Values from experiment

composition	band gap (experimental) [eV]
Rb4Ta6O17 (Ni-loaded photocatalyst powder)	4.1
NaF	11.6
RbMoO3(IO3) (Pna21, approximate)	3.1
CsGeI3 (approximate value)	1.6
GaP (indirect, low temperature, photoluminescence excitation threshold)	2.35
AlN (film, direct, extrapolated from squared intensity onset, EELS)	6.4
KI (77 K)	6.5
GaAs0.88P0.12	1.56
CuGaSe2 (chalcopyrite, direct, 298 K)	1.68
AgGaSe2 (I-42d, chalcopyrite, direct, A transition, wavelength-modulated reflectance, 77 K)	1.83
Na4MgSi2Se6 (monoclinic)	2.85
AlAs (indirect, 300 K)	2.16
Ba3Te(Zn2Ge)Ge2O14 (trigonal)	3.98
AgInS2 (chalcopyrite, direct, unpolarised light, photoconductivity, 300 K)	1.91
BiOI	1.89
Si (Fd-3m, diamond, 300 K)	1.11